For SrMg3SiN4, E_g = 3.9 eV. Li2BaSiSe4 is characterized by a forbidden gap of about 2.47 eV. SiSe2 is a semiconductor. Its forbidden gap is 2.4 eV. The forbidden gap of Li2CdSiS4 is 3.76 eV.